Laboratory data

Mg (P63/mmc, hcp, solid at melting point, approximate, 923 K) was studied experimentally, and its density equals 1.65 g/cm³.